composition	Schottky barrier for holes (experimental) [eV]
Si ((100) face, epitaxial (100) silicide, tentatively 6-fold interface, with NiSi2)	0.72
CdTe (with Sb)	0.97
Al0.48In0.52As (1.7e+16 carriers per cm³, p-type, with Pt)	0.734
Si (with Cu, 300 K)	0.46
MgO (insulating MgO film, Fermi level to MgO valence band, with Fe)	4
Si (p-type, amorphous alloy contact, as-sputtered, with Mo30Ni70)	0.47